Reported measurements

Researchers measured Ga2O3 (HfO2 by ALD, with HfO2, HfO2's edge is higher) and found that its size of the valence band offset is 0.5 eV.
Researchers measured SiO2 (with Ga2O3, Ga2O3's edge is higher) and found that its size of the valence band offset is 1.2 eV.
When HfO2 (film, 120 C ALD film on H-terminated diamond, with C, C's edge is higher) is measured, the size of the valence band offset is 2.6 eV.
When GaAs ((110) face, GaAs grown on AlAs, with AlAs, GaAs's edge is higher) is measured, the size of the valence band offset is 0.42 eV.
When ZnO (TiO2 is anatase, with TiO2, ZnO's edge is higher) is measured, the size of the valence band offset is 0.57 eV.
When GdScO3 (film, with Si) is measured, the size of the valence band offset is 2.5 eV.
Researchers measured GaAs (with AlAs) and found that its size of the valence band offset is 0.55 eV.
Researchers measured ZrO2 (Ga2O3 is beta phase, with Ga2O3, ZrO2's edge is higher) and found that its size of the valence band offset is 0.3 eV.
Researchers measured SiO2 (amorphous, film, (001) face, face is that of the Si substrate, with Si, Si's edge is higher) and found that its size of the valence band offset is 4.49 eV.
Researchers measured GaSb (with Ge) and found that its size of the valence band offset is 0.2 eV.
Researchers measured ZnSe (with MnSe) and found that its size of the valence band offset is 0.17 eV.
When CuInSe2 (polycrystal, Cu-poor CuInSe2 film surface, chemical bath deposited CdS with S/Se intermixing, with CdS, CuInSe2's edge is higher) is measured, the size of the valence band offset is 0.8 eV.